[experimental] Mg (P63/mmc, hcp): shear modulus = 17 GPa
[experimental] Nb4AlC3: shear modulus = 127 GPa
[experimental] As2S3 (amorphous): shear modulus = 6.1 GPa
[experimental] TlCdF3 (Pm-3m, perovskite (cubic), Hill average from single-crystal constants, 298 K): shear modulus = 23 GPa